Experimental results

compound, source, band gap [eV]
"Cu2O (direct, dipole-forbidden; yellow exciton series limit, exciton absorption spectrum, 2 K)", measured, 2.17
"Ga0.086In0.914As (direct, n = 1e17 to 4e17 cm-3, optical absorption and luminescence, 300 K)", measured, 0.38